Experiment gives Ba3Zn0.5Co0.5NbTaO9 (ceramic, perovskite, microwave frequency, over 95.5% dense) a static permittivity of 35.09.
Experiments find that Sn (alpha) has a static permittivity of 24.
Experiments find that Ba2TiSi2O8 (fresnoite, tetragonal, constant stress, along a) has a static permittivity of 15.
Experiment gives ZnO (P63mc, wurtzite) a static permittivity of 7.9.
Experiment gives BaTiO3 (tetragonal perovskite, approximate, along a, 298 K) a static permittivity of 4000.
Experiments find that Ba2Nd4Ti6Ta4O30 (ceramic, tungsten bronze, at 1 MHz, sintered ceramic, 298 K) has a static permittivity of 140.
Experiments find that SrTiO3 (16O (normal isotope) crystal, 1 bar, 293 K) has a static permittivity of 328.
Experiment gives Ca0.6Sm0.4Ti0.6Ga0.4O3 (ceramic, at microwave frequency) a static permittivity of 42.